Measured properties

## SiP2 (SiP2(r), GeAs2 type)
Lab-measured results
unit cell: a = 13.99 Å

## Pt4Ga (monoclinic)
Lab-measured results
unit cell: a = 7.74 Å, b = 7.74 Å, c = 7.785 Å

## LaF3 (powder, tysonite)
Lab-measured results
unit cell: c = 7.352 Å

## SmO0.5C0.4 (Fm-3m, NaCl type, 10% anion vacancies)
Lab-measured results
unit cell: a = 5.066 Å

## Li2In(PO4)(HPO4) (monoclinic)
Lab-measured results
unit cell: a = 4.835 Å, b = 8.236 Å, c = 7.728 Å

## Fe97N3 (α)
Lab-measured results
unit cell: a = 2.87 Å

## CoB (B27 (FeB type))
Lab-measured results
unit cell: a = 5.26 Å, b = 3.042 Å, c = 3.954 Å

## CdCoF5 (CaCrF5 type)
Lab-measured results
unit cell: a = 8.78 Å, b = 6.41 Å, c = 7.495 Å